Reported measurements

| compound | heat capacity [J/(mol K)], experimental |
|---|---|
| Cu (273 to 373 K) | 24.6 |
| Cu (approximate, constant pressure) | 24.8 |
| S (rhombic, mean over the temperature range, 273 to 327 K) | 23.18 |
| ZnO (zincite, 298 K) | 37.2 |
| Y (298 K) | 26.51 |
| Al2Te3 (298 K) | 121.2 |
| Tl (hcp, 298 K) | 26.6 |
| K (298 K) | 29.2 |
| SiO2 (amorphous, fused silica) | 48 |
| CaCO3 (calcite, 298 K) | 83.5 |
| CuO (C2/c, tenorite, 298 K) | 42.3 |
| SrO (Fm-3m, rock salt, 298 K) | 45.14 |